As measured, Os (in the basal plane, 773 K) is found to have a linear thermal expansion coefficient of 5.8 10⁻⁶/K. As measured, In (200 K) is found to have a linear thermal expansion coefficient of 28.1 10⁻⁶/K. ThC (Fm-3m, rock salt) was studied experimentally, and its linear thermal expansion coefficient equals 6.48 10⁻⁶/K. C (graphite, in the basal plane, 298 K) was studied experimentally, and its linear thermal expansion coefficient equals -0.5 10⁻⁶/K. As measured, Al (Fm-3m, fcc, 773 K) is found to have a linear thermal expansion coefficient of 31.1 10⁻⁶/K. Li2Si2O5 (amorphous) was studied experimentally, and its linear thermal expansion coefficient equals 11.01 10⁻⁶/K. As measured, Cd (hcp, 293 K) is found to have a linear thermal expansion coefficient of 29.8 10⁻⁶/K. As measured, KNO3 (III, along trigonal [111] axis, along c, 393 K) is found to have a linear thermal expansion coefficient of 333 10⁻⁶/K. Al2O3 (ceramic, 99.5% Al2O3, 298 to 573 K) was studied experimentally, and its linear thermal expansion coefficient equals 6.8 10⁻⁶/K. BeF2 (amorphous, glass) was studied experimentally, and its linear thermal expansion coefficient equals 6.8 10⁻⁶/K. Cr (at STP) was studied experimentally, and its linear thermal expansion coefficient equals 6 10⁻⁶/K. As measured, UO2 (300 to 673 K) is found to have a linear thermal expansion coefficient of 9.2 10⁻⁶/K. As measured, Fe2(MoO4)3 (orthorhombic, above the phase transition, bulk dilatometric value) is found to have a linear thermal expansion coefficient of -14.82 10⁻⁶/K. MgAl2O4 (film, cubic, flame-sprayed coating, 98% pure, 6% porosity, 294 to 1366 K) was studied experimentally, and its linear thermal expansion coefficient equals 8.1 10⁻⁶/K. As measured, Be (polycrystal, hot isostatically pressed, grade I-70H) is found to have a linear thermal expansion coefficient of 11.4 10⁻⁶/K. As measured, MnO2 (P42/mnm, rutile (β), along c) is found to have a linear thermal expansion coefficient of 6.92 10⁻⁶/K. As measured, MgF2 (at 273 or 293 K, along c) is found to have a linear thermal expansion coefficient of 14 10⁻⁶/K. Ti was studied experimentally, and its linear thermal expansion coefficient equals 9.54 10⁻⁶/K. CeS1.4 (with 1.5 at% Nb impurity, 293 to 1273 K) was studied experimentally, and its linear thermal expansion coefficient equals 12.4 10⁻⁶/K. As measured, In (polycrystal, 400 K) is found to have a linear thermal expansion coefficient of 40.3 10⁻⁶/K. Yb2W3O12 (along c, 473 to 1073 K) was studied experimentally, and its linear thermal expansion coefficient equals -6.41 10⁻⁶/K. As measured, Ti (polycrystal, 99.7% purity) is found to have a linear thermal expansion coefficient of 8.4 10⁻⁶/K. AgCl was studied experimentally, and its linear thermal expansion coefficient equals 33.1 10⁻⁶/K. As measured, HfB2 (mean over a temperature range) is found to have a linear thermal expansion coefficient of 5 10⁻⁶/K.